Laboratory data

Cs (0 K) | experimental | cohesive energy 78 kJ/mol
Ta (Im-3m, bcc, heat of atomization at 298 K, 298 K) | experimental | cohesive energy 775 kJ/mol
Zr (P63/mmc, hcp, sublimation enthalpy at 298 K, 298 K) | experimental | cohesive energy 609 kJ/mol
Ba (sublimation enthalpy at 298.15 K, 298 K) | experimental | cohesive energy 185 kJ/mol
Eu (Im-3m, bcc, sublimation enthalpy at 298 K, 298 K) | experimental | cohesive energy 175 kJ/mol
Ga (atomisation enthalpy at 298 K, 298 K) | experimental | cohesive energy 254 kJ/mol
Lu (heat of atomisation) | experimental | cohesive energy 428 kJ/mol
Th (standard sublimation enthalpy, 298 K) | experimental | cohesive energy 602 kJ/mol
Ge (atomisation enthalpy at 298 K, from standard state, 298 K) | experimental | cohesive energy 374 kJ/mol
Ta (bcc, atomization enthalpy at 298.15 K, not 0 K, 298.15 K) | experimental | cohesive energy 787 kJ/mol
Re (standard enthalpy of atomization) | experimental | cohesive energy 770 kJ/mol
Ge (enthalpy of atomization at 25 C, 298 K) | experimental | cohesive energy 376 kJ/mol
Ti (sublimation enthalpy at 25 C, 298 K) | experimental | cohesive energy 473 kJ/mol
V (enthalpy of atomisation at 298 K, from standard state, 298 K) | experimental | cohesive energy 514 kJ/mol
Pb (sublimation energy) | experimental | cohesive energy 196 kJ/mol
Ag | experimental | cohesive energy 285 kJ/mol
Tb (sublimation enthalpy) | experimental | cohesive energy 390 kJ/mol
Y (enthalpy of atomization to monatomic gas at 298 K, 298 K) | experimental | cohesive energy 423 kJ/mol
UAs | experimental | cohesive energy 1050 kJ/mol
Rb | experimental | cohesive energy 83 kJ/mol
NH4Cl (solid, standard enthalpy of atomization) | experimental | cohesive energy 1780 kJ/mol
Li (atomisation enthalpy) | experimental | cohesive energy 159 kJ/mol
Fe3O4 (298 K) | experimental | cohesive energy 3360 kJ/mol
Cd (heat of atomization at 298 K, 298 K) | experimental | cohesive energy 112 kJ/mol
Cs (standard enthalpy of sublimation (atomization)) | experimental | cohesive energy 76 kJ/mol
B (β, atomization enthalpy at 298 K, 298 K) | experimental | cohesive energy 571 kJ/mol
Co (enthalpy of atomization at 298.15 K, 298.15 K) | experimental | cohesive energy 425 kJ/mol
Hf (enthalpy of atomization at 298 K, 298 K) | experimental | cohesive energy 669 kJ/mol
As (atomisation enthalpy at 298 K, from standard state, 298 K) | experimental | cohesive energy 302 kJ/mol
Sb (standard atomisation enthalpy at 298 K, 298 K) | experimental | cohesive energy 264 kJ/mol
Al (fcc, 0 K) | experimental | cohesive energy 324 kJ/mol
Cs (enthalpy of atomization) | experimental | cohesive energy 76 kJ/mol